BaSnO3 (cubic, 298 K) | experimental | longitudinal speed of sound 6150 m/s
Ti3SiC2 | experimental | longitudinal speed of sound 9000 m/s
B4C (ceramic, sintered, typical value) | experimental | longitudinal speed of sound 14500 m/s
AsSe4 (amorphous) | experimental | longitudinal speed of sound 2000 m/s
BaTiO3 (ceramic, poled ceramic, along poling axis, constant D, along c, 298 K) | experimental | longitudinal speed of sound 5470 m/s
Fe3O4 (Fd-3m, magnetite, inverse spinel, along [111]) | experimental | longitudinal speed of sound 7210 m/s
Mo (298 K) | experimental | longitudinal speed of sound 6250 m/s
Ti2AlC0.5N0.5 (211 MAX phase) | experimental | longitudinal speed of sound 8670 m/s
Cs (Im-3m, bcc, 293 K) | experimental | longitudinal speed of sound 1090 m/s
TiO2 (P42/mnm, rutile, from elastic constants, along [110]) | experimental | longitudinal speed of sound 9920 m/s
Ge (low frequency) | experimental | longitudinal speed of sound 5400 m/s
Fe (293 K) | experimental | longitudinal speed of sound 5950 m/s